{"formula": "NaCl (recommended from compiled experimental data, 308 K)", "source": "measured", "thermal conductivity [W/(m K)]": 6}
{"formula": "Mo (Im-3m, bcc, 273 K)", "source": "measured", "thermal conductivity [W/(m K)]": 134}
{"formula": "Au (pure, 291 K)", "source": "measured", "thermal conductivity [W/(m K)]": 293}
{"formula": "Si (film, polycrystalline, LPCVD 620 C as-grown, 1 um thick, undoped, 300 K)", "source": "measured", "thermal conductivity [W/(m K)]": 14}
{"formula": "Te (along c, 373.2 K)", "source": "measured", "thermal conductivity [W/(m K)]": 2.9}
{"formula": "Bi (rhombohedral, along c, 273 K)", "source": "measured", "thermal conductivity [W/(m K)]": 5.5}
{"formula": "ZrO2 (film, effective value, 40 um film on fused SiO2, includes interface resistance, Biot number 0.001 assumed, 298 K)", "source": "measured", "thermal conductivity [W/(m K)]": 0.25}
{"formula": "C (amorphous, 973 K)", "source": "measured", "thermal conductivity [W/(m K)]": 2.5}